[measured] Sr2Bi4Ti5O18 (five-layer Aurivillius, orthorhombic (pseudo-tetragonal), 298 K): unit cell = a = 5.461 Å, b = 5.461 Å, c = 48.8 Å
[measured] Co(OH)2 (P-3m1, CdI2 type): unit cell = a = 3.18 Å, c = 4.64 Å
[measured] Ba2Co9O14 (R-3m, powder): unit cell = a = 5.694 Å, c = 28.905 Å
[measured] KH2PO4 (I-42d, tetragonal, body-centred cell I-42d, 298 K): unit cell = a = 7.453 Å